Measured properties

formula & method & linear thermal expansion coefficient [10⁻⁶/K] \\
\hline
Ge & experiment & 6.3 \\